Reported measurements

## Fe5Si3 (P63/mcm, D8_8 (Mn5Si3 type), 4d site, for Fe, 4.2 K)
Lab-measured results
hyperfine field: 243 kOe

## EuRu4P12 (Im-3, powder, filled skutterudite, Eu2+ site, for Eu, 4.2 K)
Lab-measured results
hyperfine field: 398 kOe

## Co2TiAl (Co site, low temperature, for Co)
Lab-measured results
hyperfine field: 17.1 kOe

## EuAg5 (extrapolated to 0 K, for Eu)
Lab-measured results
hyperfine field: 245 kOe

## EuZn2 (for Eu, 4.2 K)
Lab-measured results
hyperfine field: 238 kOe

## EuCu2 (for Eu, 4.2 K)
Lab-measured results
hyperfine field: 196 kOe

## La0.8Sr0.2Mn0.2Fe0.8O3 (powder, Fe3+ sextet, 74% abundance, for Fe, 150 K)
Lab-measured results
hyperfine field: 545 kOe

## Fe0.5Mn0.5 (γ, fcc, disordered alloy, extrapolated to 0 K, for Fe, 0 K)
Lab-measured results
hyperfine field: 40 kOe